Experimental results

Researchers measured FeS2 (at 540 nm, pyrite) and found that its reflectance is 54 %.
Researchers measured TiO2 (P42/mnm, at 370 nm, rutile, natural mineral, unpolarised light, mean over grains) and found that its reflectance is 26 %.
When Pt (at 600 nm) is measured, the reflectance is 66 %.
When Ag2FeSnS4 (I-42m, at 400 nm, hocartite, R2 polarisation; natural, some Zn on Fe site) is measured, the reflectance is 28 %.
Researchers measured Cu (film, at 400 nm, fresh vacuum-deposited surface) and found that its reflectance is 48 %.
When Bi2Te2S (R-3m, at 700 nm, tetradymite, R1, lower of the two polarised reflectances) is measured, the reflectance is 54 %.
When As4S5 (at 625 nm, uzonite, R2, polished section) is measured, the reflectance is 19 %.
When SnO2 (P42/mnm, at 420 nm, cassiterite, minimum) is measured, the reflectance is 12 %.
Researchers measured Cu (red light, exact wavelength not stated; polished surface) and found that its reflectance is 89 %.
When Ag3AsS3 (at 540 nm, proustite, maximum) is measured, the reflectance is 32 %.
When Al (at 1240 nm) is measured, the reflectance is 97 %.
Researchers measured CuAsS (Pna21, at 640 nm, lautite, R1, lower polarised reflectance) and found that its reflectance is 31 %.
When Cu9S5 (digenite, approximate, visible light) is measured, the reflectance is 22 %.
When Ti (at 193 nm) is measured, the reflectance is 23 %.
When CuAl2 (I4/mcm, at 580 nm, khatyrkite, R1 of polarised pair R1-R2, natural crystal with minor Zn) is measured, the reflectance is 74 %.
Researchers measured Ag (film, at 600 nm, freshly evaporated mirror coating, normal incidence) and found that its reflectance is 99 %.